Reported measurements

## FeOOH (feroxyhyte, for Fe, 4.2 K)
Measured results
quadrupole splitting: 0.12 mm/s

## LiFeCo3TeO8 (orthorhombic spinel-derived, tetrahedral A site, for Fe, 298 K)
Measured results
quadrupole splitting: 1.036 mm/s

## FeF3 (R-3c, rhombohedral, paramagnetic state, for Fe)
Measured results
quadrupole splitting: 0.05 mm/s

## Fe(Fe(CN)6) (hexacyanide Fe site, for Fe, 77 K)
Measured results
quadrupole splitting: 0.43 mm/s